Experimental results

When Zn3Pb3TeV2O14 (trigonal) is measured, the band gap is 3.68 eV. Researchers measured CdS (P63mc, wurtzite, direct) and found that its band gap is 2.58 eV. When SmTe is measured, the band gap is 0.65 eV. Researchers measured CrSi2 (indirect, optical) and found that its band gap is 0.36 eV. Researchers measured CdTe (zincblende, direct, 300 K) and found that its band gap is 1.48 eV. Researchers measured SiC (F-43m, 3C, 2 K) and found that its band gap is 2.4 eV. Researchers measured Cu2CdSnSe4 (I-42m, stannite, direct) and found that its band gap is 0.94 eV. Researchers measured Sn24P19.3I8 (298 K) and found that its band gap is 0.04 eV. When BN (hexagonal, approximate value) is measured, the band gap is 6.0 eV. When SiO2 is measured, the band gap is 8.7 eV. When P (black) is measured, the band gap is 0.33 eV. Researchers measured GaAs (direct, approximate value) and found that its band gap is 1.4 eV.